Experimental results

- HoIr4B4 (tP18 (CeCo4B4 type)): superconducting temperature (measured) 2 K
- LaRh5: superconducting temperature (measured) 1.65 K